- B4.55C (polycrystal, rhombohedral, B 1s, B-C bond, for B): core-level binding energy (experimental) 188.5 eV
- CsF (4d3/2, for Cs): core-level binding energy (experimental) 78.3 eV
- BiOCl (powder, Bi 4f5/2, Bi3+ component, microplates, for Bi): core-level binding energy (experimental) 165.4 eV
- Si (2p1/2, for Si): core-level binding energy (experimental) 100 eV